compound & method & Debye temperature [K] \\
\hline
Li (hcp, deduced assuming 50% hcp phase after cooling, calorimetric, 60 K) & experiment & 390 \\
Mo (calorimetric) & experiment & 380 \\
Ar (solid, solid argon, T^3 fit at T up to 5 K, calorimetric) & experiment & 91.8 \\
KF (from measured elastic constants, elastic) & experiment & 336 \\